Measured properties

By experiment, one obtains for Au (electrical conductivity) a resistivity of 2.21 μΩ cm.
Measurements on W (2000 K) yield a resistivity of 56 μΩ cm.